Forbidden gap
- Gd4GaSbS9: 2.41 eV
- Y2GdSbO7: 2.44 eV
- MgGeP2: 2.0 eV
- Cu2PbGeS4: 1.55 eV